formula	elastic constant C13 (experimental) [GPa]
MoS2	23
Gd (P63/mmc, hcp, 298 K)	21.3